By experiment, one obtains for Si ((111) face, intimate contact on vacuum-cleaved surface, with Ni) a Schottky barrier for electrons of 0.59 eV.
Measurements on GaAs ((100) face, n-type, clean surface, with Co) yield a Schottky barrier for electrons of 0.76 eV.
By experiment, one obtains for GaN ((0001) face, laterally homogeneous, image-force corrected, with Au) a Schottky barrier for electrons of 1.3 eV.
By experiment, one obtains for CdTe (low-resistivity n-type, with Au) a Schottky barrier for electrons of 0.69 eV.
By experiment, one obtains for InP ((110) face, n-type, chemically etched surface, with Au, 300 K) a Schottky barrier for electrons of 0.47 eV.
Measurements on CdS (vacuum-cleaved surface, with Cu, 298 K) yield a Schottky barrier for electrons of 0.36 eV.
Measurements on Ga2O3 (β, ideality factor 1.34, with Ni) yield a Schottky barrier for electrons of 0.93 eV.
Measurements on AlAs ((100) face, MBE (3x1) surface, with Al) yield a Schottky barrier for electrons of 0.97 eV.